Bi2Sr2CaCu2O8 (Bi-2212, approximate value, for O, in the basal plane, 1123 K) was studied experimentally, and its diffusion coefficient equals 1.1e-09 cm²/s.
AgI (interdiffusion, about 5 mol% concentration difference, for Li, 653 K) was studied experimentally, and its diffusion coefficient equals 2.3e-05 cm²/s.
As measured, GaSb (isoconcentration, Zn level 6e20 cm-3, for Zn, 853 K) is found to have a diffusion coefficient of 8e-11 cm²/s.
As measured, Mo (bcc, self-diffusion, for Mo, 1873 K) is found to have a diffusion coefficient of 1.5e-13 cm²/s.
As measured, LiGa (self-diffusion, Li-rich side (above about 48 at.% Li), derived from chemical diffusion, for Li, 688 K) is found to have a diffusion coefficient of 5e-07 cm²/s.
As measured, Si (for P, 1473 K) is found to have a diffusion coefficient of 1.2e-12 cm²/s.
Fe (electrolytic iron, gas carburized, for C, 1198 K) was studied experimentally, and its diffusion coefficient equals 1.2e-07 cm²/s.
NaAl11O17 (beta-alumina, approximate value, for Na, in the basal plane, 573 K) was studied experimentally, and its diffusion coefficient equals 1e-05 cm²/s.